Laboratory data

UO (Fm-3m, NaCl type, for U-O) by measurement -> bond length 2.46 Å
KMgF3 (Pm-3m, cubic perovskite, for Mg-F) by measurement -> bond length 1.987 Å
Ni81B19 (amorphous, mean distance from partial pair distribution, for B-Ni) by measurement -> bond length 2.11 Å
ThB4 (P4/mbm, ThB4 type, for Th-B) by measurement -> bond length 2.78 Å
Lu (close-packed hexagonal, for Lu-Lu, 298 K) by measurement -> bond length 3.46 Å
Yb (α, cF4, for Yb-Yb, 298 K) by measurement -> bond length 3.878 Å
PuAl2 (Fd-3m, Cu2Mg type, for Pu-Al) by measurement -> bond length 3.249 Å
Ni23Ge77 (amorphous, for Ge-Ge, 298 K) by measurement -> bond length 2.44 Å
K3B3O6 (longer of two B-O distances in B3O6 ring ion, for B-O) by measurement -> bond length 1.398 Å
ThSiO4 (I41/amd, thorite, zircon type, shorter 4 of 8 bonds, for Th-O) by measurement -> bond length 2.368 Å
NiS (hR6, shortest Ni-Ni distance, for Ni-Ni) by measurement -> bond length 2.53 Å
TeO2 (β (orthorhombic), shortest equatorial bond, for Te-O) by measurement -> bond length 1.88 Å
VSe (P63/mmc, NiAs type, for V-Se) by measurement -> bond length 2.58 Å
ScB2 (P6/mmm, AlB2 type, for Sc-B) by measurement -> bond length 2.53 Å
AuBe5 (F-43m, AuBe5 type, for Au-Be) by measurement -> bond length 2.78 Å
MgAl3BSiO9 (Pnma, grandidierite, mean over SiO4 tetrahedron, for Si-O, 298 K) by measurement -> bond length 1.629 Å